Laboratory data

Experiments find that Si3N4 (ceramic, commercial substrate ceramic) has a linear thermal expansion coefficient of 3.4 10⁻⁶/K. Experiments find that Th (α (fcc), 303 to 373 K) has a linear thermal expansion coefficient of 11.5 10⁻⁶/K. Experiments find that Pu (β, monoclinic, sample contained 2% uranium, along principal axis 1, 37 deg from a in the a-c plane, 356 to 525 K) has a linear thermal expansion coefficient of 85 10⁻⁶/K. Experiments find that CaZrO3 (monoclinic, 298 to 1573 K) has a linear thermal expansion coefficient of 11.5 10⁻⁶/K. Experiments find that CaF2 has a linear thermal expansion coefficient of 18.4 10⁻⁶/K. Experiment gives Cu2O (293 to 1023 K) a linear thermal expansion coefficient of 4.3 10⁻⁶/K. Experiment gives Th (fcc, 293 to 373 K) a linear thermal expansion coefficient of 11.1 10⁻⁶/K. Experiment gives Al2O3 a linear thermal expansion coefficient of 8.8 10⁻⁶/K. Experiment gives ZrW2O8 (cubic, 298 K) a linear thermal expansion coefficient of -8.7 10⁻⁶/K. Experiments find that Co (hcp, 273 to 373 K) has a linear thermal expansion coefficient of 12.5 10⁻⁶/K. Experiments find that Y3Fe5O12 (garnet) has a linear thermal expansion coefficient of 10.4 10⁻⁶/K. Experiment gives Mo (200 K) a linear thermal expansion coefficient of 4.6 10⁻⁶/K. Experiments find that Sn (I41/amd, β, along a, 300 K) has a linear thermal expansion coefficient of 16.2 10⁻⁶/K. Experiment gives VC0.41 (hexagonal, 298 to 1273 K) a linear thermal expansion coefficient of 6.94 10⁻⁶/K. Experiments find that Zr2Be17 (polycrystal, 300 to 589 K) has a linear thermal expansion coefficient of 10.1 10⁻⁶/K. Experiments find that Ge (cubic, 293 to 1073 K) has a linear thermal expansion coefficient of 7.1 10⁻⁶/K. Experiments find that Co (P63/mmc, hcp, mean over crystal directions, 298 K) has a linear thermal expansion coefficient of 13.8 10⁻⁶/K. Experiment gives LiNbO3 (along c, 100 K) a linear thermal expansion coefficient of 1 10⁻⁶/K. Experiment gives Si2N2O (ceramic, hot pressed with 5 wt% MgO, 99% dense) a linear thermal expansion coefficient of 3 10⁻⁶/K. Experiment gives Mg (P63/mmc, hcp, along c, 323 to 473 K) a linear thermal expansion coefficient of 29.3 10⁻⁶/K. Experiment gives TiN0.92 (93 to 300 K) a linear thermal expansion coefficient of 4.48 10⁻⁶/K. Experiment gives Ni2Si (film, average in polycrystalline thin film) a linear thermal expansion coefficient of 16.5 10⁻⁶/K. Experiments find that La0.9Pb0.1FeO3 (in air, oxygen-deficient (O3-delta), 1073 to 1273 K) has a linear thermal expansion coefficient of 10 10⁻⁶/K. Experiment gives Al2SiO4F2 (topaz, along a, 273 K) a linear thermal expansion coefficient of 4.23 10⁻⁶/K. Experiment gives Ca0.5Zr2(PO4)3 (powder, NZP type, along c, 298 to 1273 K) a linear thermal expansion coefficient of 7.74 10⁻⁶/K. Experiments find that PbCl2 (293 to 393 K) has a linear thermal expansion coefficient of 31 10⁻⁶/K. Experiments find that SiC (α, hexagonal, 298 to 1273 K) has a linear thermal expansion coefficient of 5 10⁻⁶/K. Experiment gives RbNaCaTh(Si8O20) (tetragonal, along c, 573 K) a linear thermal expansion coefficient of 9.8 10⁻⁶/K. Experiment gives Al2O3 (sapphire, average over directions, 273 to 773 K) a linear thermal expansion coefficient of 7.7 10⁻⁶/K. Experiment gives SiO2 (β-cristobalite, mean, crystalline, 573 to 1373 K) a linear thermal expansion coefficient of 3 10⁻⁶/K. Experiments find that Ba2NaNb5O15 (along a, 473 to 523 K) has a linear thermal expansion coefficient of 14 10⁻⁶/K. Experiments find that LiLuF4 (I41/a, scheelite, along a, 300 K) has a linear thermal expansion coefficient of 13.6 10⁻⁶/K.